Values from experiment

Measurements on TmBr3 (R-3, FeCl3 type) yield a density of 5 g/cm³.
By experiment, one obtains for PbI2 (P-3m1, hexagonal) a density of 6.2 g/cm³.
By experiment, one obtains for Ca2Al2SiO7 (gehlenite) a density of 3 g/cm³.
Measurements on Mg2SiO4 (Pnma, forsterite) yield a density of 3.3 g/cm³.
By experiment, one obtains for MnO (500 K) a density of 5.3 g/cm³.
By experiment, one obtains for WS2 (P63/mmc, C7) a density of 7.5 g/cm³.
By experiment, one obtains for TiO2 (rutile, mineral, listed as specific gravity) a density of 4.2 g/cm³.
By experiment, one obtains for NaAlSi2O6 (jadeite, natural gem mineral) a density of 3.3 g/cm³.
By experiment, one obtains for NdAl3(BO3)4 (R32, huntite) a density of 4.2 g/cm³.
By experiment, one obtains for Ni11As8 (P41212, maucherite, measured specific gravity, natural mineral) a density of 8 g/cm³.
By experiment, one obtains for CaTiO3 a density of 4 g/cm³.
Measurements on C (graphite, calculated from X-ray cell) yield a density of 2.3 g/cm³.
By experiment, one obtains for Cr5Si3 (I4/mcm, tetragonal) a density of 5.8 g/cm³.
By experiment, one obtains for SNSb2F11 (P21/c, 121.5 K) a density of 3.5 g/cm³.
By experiment, one obtains for PbS (Fm-3m, galena, 298 K) a density of 7.6 g/cm³.
By experiment, one obtains for Cr2GaN (P63/mmc, theoretical density from lattice parameters) a density of 6.8 g/cm³.